Q: What density has been measured for Cu (close packed cubic)?
A: 8.9 g/cm³.

Task: give the experimental result for Dy.
Answer: density 8.6 g/cm³

Task: give the experimental result for Co3S4.
Answer: density 4.9 g/cm³

Q: What density has been measured for FeSO4(H2O) (monoclinic)?
A: 3 g/cm³.